formula, source, electron mobility [m²/(V s)]
"Hg0.82Cd0.18Se (film, 1.9e+16 carriers per cm³, n-type, as-grown epitaxial layer on GaSb, Hall, 132 K)", lab-measured, 6.8
"Ge (diamond cubic, intrinsic, 300 K)", lab-measured, 0.39
"InAs (film, 3.6e+16 carriers per cm³, 2.0 um epilayer on GaAs, Hall)", lab-measured, 1.5
"SiC (P63mc, 6H, undoped, 300 K)", lab-measured, 0.046
"Hg0.79Cd0.21Te (film, 3e+15 carriers per cm³, n-type, MBE-grown, Hall, 77 K)", lab-measured, 2.2
GaN (298 K), lab-measured, 0.15
"GaSb (lightly doped, 298 K)", lab-measured, 0.77
"Sn (grey, 293 K)", lab-measured, 0.2
Si (298 K), lab-measured, 0.15
"InAs (zincblende, 298 K)", lab-measured, 3.2
"GaAs (1.2e+15 carriers per cm³, n-type, total ionized impurities 5.4e15 cm-3, 77 K)", lab-measured, 3
"Si (intrinsic, drift, 300 K)", lab-measured, 0.15
AlAs (300 K), lab-measured, 0.018
GaP, lab-measured, 0.018
"Bi0.95Sb0.05 (1.2e+18 carriers per cm³, 0.01 at% Te doped, single-ellipsoid tensor component mu33, along c, 80 K)", lab-measured, 8.03
"Bi0.95Sb0.05 (5.4e+17 carriers per cm³, 0.002 at% Te doped, single-ellipsoid tensor component mu11, along a, 80 K)", lab-measured, 43.5
"HgTe (annealed in Hg vapour, Hall, 77 K)", lab-measured, 7
"HgTe (intrinsic, 300 K)", lab-measured, 2.2
"HgSe (4e+18 carriers per cm³, Hall, 300 K)", lab-measured, 0.6
"Bi (along c, 300 K)", lab-measured, 1.9
"Pb0.8Sn0.2Te (Fm-3m, NaCl type, 77 K)", lab-measured, 3
InSb (approximate value), lab-measured, 7
"InP (F-43m, zincblende, highest reported value, Hall, 300 K)", lab-measured, 0.5
As2Se3 (lightly doped), lab-measured, 0.0015